composition & method & linear thermal expansion coefficient [10⁻⁶/K] \\
\hline
Ga0.5In1.5Se3 (along a, 793 to 1003 K) & experiment & 5.3 \\
AgBr (Fm-3m, NaCl type) & experiment & 35 \\
Sc (along a, 1200 K) & experiment & 11.9 \\
NH4H2PO4 (normal to (101) planes) & experiment & 17 \\
GdVO4 (I41/amd, zircon, along a) & experiment & 1.5 \\
KAlSi3O8 (orthoclase, along b, 298 K) & experiment & -2.29 \\
LiYF4 (I41/a, in the basal plane) & experiment & 14.31 \\
ZnO (approximate value, along c, 673 to 1473 K) & experiment & 4.6 \\
LaBa0.5Sr0.5Co2O5 (ceramic, A-site ordered double perovskite, tetragonal, oxygen content 5+delta, includes expansion from oxygen loss, 623 to 1123 K) & experiment & 31.6 \\
Si3N4 (α, 293 to 1273 K) & experiment & 2.8 \\
ThO2 (fcc, 1273 K) & experiment & 8.9 \\
CaF2 (278.7 K) & experiment & 18.53 \\
SiO2 (amorphous, fused silica, type-I fused silica, hollow cylinder, 293 K) & experiment & 0.39 \\
Pu (α, monoclinic, mean of the three principal coefficients, 294 to 377 K) & experiment & 55 \\
BiB3O6 (along c, 173 to 573 K) & experiment & 8.5 \\
SiC (ceramic, listed as ambient, may be a mean to higher temperature) & experiment & 4.5 \\